Q: What hole mass has been measured for TlTe (I4/mcm, tetragonal, density-of-states)?
A: 0.5 m_e.